Values from experiment

By experiment, one obtains for Ag3SbS3 (pyrargyrite) an elastic constant C12 of 26.3 GPa.
By experiment, one obtains for MgO(Al2O3)2.6 (spinel, 298 K) an elastic constant C12 of 153.7 GPa.
Measurements on KCl (298 K) yield an elastic constant C12 of 7.05 GPa.
By experiment, one obtains for Fe (α, adiabatic, 298 K) an elastic constant C12 of 135 GPa.
By experiment, one obtains for InSb an elastic constant C12 of 35.9 GPa.
By experiment, one obtains for SiO2 (α-quartz) an elastic constant C12 of 7.62 GPa.
By experiment, one obtains for C (Fd-3m, diamond) an elastic constant C12 of 125.2 GPa.
Measurements on Al (adiabatic, 293 K) yield an elastic constant C12 of 60.74 GPa.
By experiment, one obtains for TlAl(SO4)2(H2O)12 (298 K) an elastic constant C12 of 11.3 GPa.
Measurements on Au (cubic, 296.5 K) yield an elastic constant C12 of 162.98 GPa.
By experiment, one obtains for RbCl (Fm-3m, rocksalt) an elastic constant C12 of 6 GPa.
Measurements on NaFe3B3Al6Si6O27(OH)3F (schorl (tourmaline)) yield an elastic constant C12 of 109 GPa.
Measurements on InP (298 K) yield an elastic constant C12 of 56.1 GPa.
Measurements on MgAl2O4 (cubic, 298 K) yield an elastic constant C12 of 155.4 GPa.
Measurements on Ba(NO2)2(H2O) (hexagonal) yield an elastic constant C12 of 27.5 GPa.
By experiment, one obtains for KCl (Fm-3m, sylvite, 298 K) an elastic constant C12 of 7.05 GPa.
Measurements on PbTe (cubic, 300 K) yield an elastic constant C12 of 7.7 GPa.
Measurements on AlN yield an elastic constant C12 of 148.5 GPa.
Measurements on MnO (400 K) yield an elastic constant C12 of 111.8 GPa.
By experiment, one obtains for TlCl an elastic constant C12 of 15.3 GPa.
By experiment, one obtains for ZnO (P63mc, wurtzite) an elastic constant C12 of 119.7 GPa.
By experiment, one obtains for Na (Im-3m, bcc, 298 K) an elastic constant C12 of 6.2 GPa.
Measurements on Y (hexagonal, 200 K) yield an elastic constant C12 of 29.1 GPa.
Measurements on PbTiO3 yield an elastic constant C12 of 101 GPa.